compound, source, unit cell
"MoC0.67 (P63/mmc, α-MoC1-x (η), hexagonal)", experimental, "a = 3.01 Å, c = 14.63 Å"
PdSe2Cl6, experimental, "a = 9.09 Å, b = 6.61 Å, c = 8.21 Å"
"KAl11O17 (P63/mmc, beta alumina)", experimental, "a = 5.58 Å, c = 22.67 Å"
Ti3AlC2 (polycrystal), experimental, "a = 3.07 Å, c = 18.58 Å"
Sr2GdSbO6 (tetragonal), experimental, "a = 8.295 Å, c = 8.28 Å"
"CaTh(PO4)2 (powder, brabantite (monazite type), natural mineral, unheated)", experimental, "a = 6.726 Å, b = 6.933 Å, c = 6.447 Å"
Ba3Li4Sb4 (Sr3Li4Sb4 type), experimental, "a = 17.18 Å, b = 4.91 Å, c = 7.7 Å"
"U (α, tentative data, 298 K)", experimental, a = 2.852 Å
"YB12 (Fm-3m, cubic D2f)", experimental, a = 7.5 Å
CuBiSe2 (LiFeO2 structure), experimental, a = 5.69 Å
"InGaZnO4 (R-3m, (1,1)-type)", experimental, c = 26.07 Å
"Np (γ, bcc)", experimental, a = 3.52 Å
"MnBe12 (I4/mmm, ThMn12 type)", experimental, "a = 7.276 Å, c = 4.256 Å"
LiTiSe2, experimental, "a = 3.644 Å, c = 6.48 Å"
"Zr0.97Nd0.03SiO3.985 (I41/amd, ceramic, zircon)", experimental, "a = 6.602 Å, c = 5.979 Å"
ErFeO3 (distorted perovskite), experimental, "a = 5.263 Å, b = 5.582 Å, c = 7.591 Å"
"WNi4 (I4/m, D1a)", experimental, "a = 5.74 Å, c = 3.56 Å"
Rb2FeF4 (tetragonal), experimental, a = 4.2 Å
"SiC (P63mc, 2H)", experimental, "a = 3.076 Å, c = 5.058 Å"
"Tl2MgF4 (I4/mmm, K2NiF4 type)", experimental, "a = 4.007 Å, c = 14.22 Å"
"Na0.25K0.51Mg2.98Ca0.99Fe1.20Al7.25Si27.50O72(H2O)23.12 (ferrierite, natural sample, analysed composition)", experimental, "a = 19.227 Å, b = 14.146 Å, c = 7.503 Å"
SrAg5 (hexagonal), experimental, "a = 5.67 Å, c = 4.62 Å"
Y2SiO5, experimental, "a = 10.41 Å, b = 6.721 Å, c = 12.49 Å"
InAs (strain-free), experimental, a = 6.06 Å